Reported measurements

## Na2UF6 (γ, orthorhombic)
Measured results
unit cell: a = 5.56 Å, b = 4.01 Å, c = 11.64 Å

## NiGeBi2 (skutterudite)
Measured results
unit cell: a = 9.44 Å